Reported measurements

Experiments find that MnAl2O4 (Fd-3m, spinel) has a unit cell of a = 8.241 Å.